Measured properties

InSb (for Cd, 673 to 773 K) was studied experimentally, and its diffusion prefactor D0 equals 1.26 cm²/s. Fe (α, for Fe) was studied experimentally, and its diffusion prefactor D0 equals 0.5 cm²/s. As measured, AgCl (for Ag, 403 to 673 K) is found to have a diffusion prefactor D0 of 6.5 cm²/s. Fe (Fm-3m, polycrystal, γ, for Ni, 1425 to 1673 K) was studied experimentally, and its diffusion prefactor D0 equals 6.92 cm²/s. As measured, Fe (fcc, for C) is found to have a diffusion prefactor D0 of 0.25 cm²/s. As measured, V (α, for H, 293 to 573 K) is found to have a diffusion prefactor D0 of 0.00035 cm²/s. As measured, Co (α, chemical diffusion, 5 atm H2, for H, 673 to 823 K) is found to have a diffusion prefactor D0 of 0.0083 cm²/s. As measured, KCl (for K, 723 to 1023 K) is found to have a diffusion prefactor D0 of 0.065 cm²/s. Ag0.9544Sn0.0456 (polycrystal, for Ag, 973 to 1123 K) was studied experimentally, and its diffusion prefactor D0 equals 0.23 cm²/s. As measured, Pd (infinite D dilution, for D, 273 to 373 K) is found to have a diffusion prefactor D0 of 0.0027 cm²/s. Si (intrinsic, single-negative-vacancy component, for P) was studied experimentally, and its diffusion prefactor D0 equals 4.44 cm²/s. ZrSiO4 (I41/amd, zircon, 3He, implanted, for He, along c) was studied experimentally, and its diffusion prefactor D0 equals 0.17 cm²/s. Li (for Li) was studied experimentally, and its diffusion prefactor D0 equals 0.23 cm²/s. As measured, Er (for Er, along c, 1475 to 1684 K) is found to have a diffusion prefactor D0 of 3.7 cm²/s. Fe0.706Ni0.247V0.047 (for Fe, 1273 to 1473 K) was studied experimentally, and its diffusion prefactor D0 equals 0.0022 cm²/s. Al2O3 (undoped, for O) was studied experimentally, and its diffusion prefactor D0 equals 6.8 cm²/s. CuFeS2 (chalcopyrite, natural mineral, Tintic, for Cu) was studied experimentally, and its diffusion prefactor D0 equals 2.8e-07 cm²/s. As measured, Fe (α (bcc), interstitial diffusion, for C) is found to have a diffusion prefactor D0 of 0.0062 cm²/s. Ge (slow component, for Ag, 1073 to 1173 K) was studied experimentally, and its diffusion prefactor D0 equals 0.04 cm²/s. As measured, Ti (polycrystal, beta, high-energy term of two-exponential fit, for Nb, 1273 to 1873 K) is found to have a diffusion prefactor D0 of 20 cm²/s. Se (polycrystal, for Sn) was studied experimentally, and its diffusion prefactor D0 equals 4.8e-08 cm²/s. As measured, Ni0.4876Ga0.5124 (polycrystal, for Ni, 1083 to 1384 K) is found to have a diffusion prefactor D0 of 0.787 cm²/s. As measured, Ge (for Zn, 1098 to 1191 K) is found to have a diffusion prefactor D0 of 0.65 cm²/s. As measured, Fe (alpha, low-temperature process, first term of two-exponential fit, for C) is found to have a diffusion prefactor D0 of 0.008 cm²/s. Si (intrinsic, single-negative-vacancy component, for Sb) was studied experimentally, and its diffusion prefactor D0 equals 13 cm²/s. CdS (for Cu, 293 to 473 K) was studied experimentally, and its diffusion prefactor D0 equals 8e-05 cm²/s. Si (for Sb, 1463 to 1678 K) was studied experimentally, and its diffusion prefactor D0 equals 0.114 cm²/s. Pb (2.0 at.% Sn, for Sn, 510 to 560 K) was studied experimentally, and its diffusion prefactor D0 equals 4 cm²/s. Nb (dilute, for N, 423 to 568 K) was studied experimentally, and its diffusion prefactor D0 equals 0.0086 cm²/s. SiO2 (quartz, for Si, along c) was studied experimentally, and its diffusion prefactor D0 equals 0.064 cm²/s. As measured, Zr0.9509Nb0.0491 (for Zr, 1173 to 1473 K) is found to have a diffusion prefactor D0 of 0.0003 cm²/s. Cr0.05Fe0.95 (interdiffusion, for Cr-Fe, 1049 to 1124 K) was studied experimentally, and its diffusion prefactor D0 equals 824 cm²/s.